Reported measurements

[experimental] Dy2Fe17N3: unit cell = a = 8.64 Å, c = 8.45 Å